Measured properties

[measured] KBr (473 K): density = 2.69 g/cm³
[measured] Hg(NH3)2Cl2: density = 3.77 g/cm³
[measured] MgCr2O4: density = 4.429 g/cm³
[measured] Ba4Ge3Se9Br2 (hexagonal): density = 4.785 g/cm³
[measured] SiC (alpha, wurtzite, 300 K): density = 3.21 g/cm³
[measured] Ta (film, 9.8 nm layer in multilayer): density = 16.3 g/cm³
[measured] CuFeS2 (powder, chalcopyrite, natural mineral from porphyry-type ore): density = 4.2 g/cm³
[measured] Ir (Fm-3m, fcc (A1), 293 K): density = 22.64 g/cm³
[measured] CaTiO3 (perovskite, optically isometric, stabilised by a few per cent calcium aluminate in solid solution): density = 4.05 g/cm³
[measured] Sr1.312Pb0.688GeSe4 (orthorhombic, calculated from X-ray cell): density = 5.39 g/cm³
[measured] (NH4)2CrO4 (285 K): density = 1.91 g/cm³
[measured] Cr4Si4Al13 (F-43m, α-(AlCrSi), cubic): density = 3.405 g/cm³
[measured] BaF2 (frankdicksonite, 298 K): density = 4.886 g/cm³
[measured] Fe (bcc, 298 K): density = 7.86 g/cm³
[measured] LaB4: density = 5.44 g/cm³
[measured] Pr2(SO4)3 (289 K): density = 3.72 g/cm³
[measured] Sn86Cu14 (amorphous, metallic glass): density = 7.5 g/cm³
[measured] As: density = 5.763 g/cm³
[measured] ZrC (face-centred cubic): density = 6.5 g/cm³
[measured] PbS (synthetic, 295.55 K): density = 7.57 g/cm³
[measured] Mo2C (given as specific gravity): density = 8.9 g/cm³
[measured] Lu (hexagonal, 298 K): density = 9.84 g/cm³
[measured] PrSF (P4/nmm, tetragonal PbFCl type, directly measured, not X-ray, 298 K): density = 5.68 g/cm³
[measured] NbI5: density = 5.11 g/cm³
[measured] Rb2AgI3 (Pnma, K2AgI3 type): density = 4.23 g/cm³
[measured] H2O (hexagonal ice, 273 K): density = 0.915 g/cm³
[measured] YF3: density = 5.07 g/cm³
[measured] Fe2B: density = 7.43 g/cm³
[measured] Al2O3 (single-crystal fibre): density = 4 g/cm³
[measured] Cr2O3 (eskolaite, 298 K): density = 5.21 g/cm³
[measured] KGaGeSe4 (monoclinic, from X-ray cell): density = 4.136 g/cm³
[measured] NbSe2: density = 6.28 g/cm³